Laboratory data

composition, source, density [g/cm³]
"Pr (P63/mmc, double hcp, 293 K)", experimental, 6.77
"Sb2S3 (Pnma, stibnite)", experimental, 4.6
"Pb5(PO4)3OH (P63/m, apatite, X-ray density)", experimental, 7.072
"SiO2 (tridymite S, orthorhombic, theoretical density)", experimental, 2.32